Experimental results

compound, source, monoclinic angle β [°]
Te(OH)6(Na3P3O9)(K3P3O9), measured, 119.76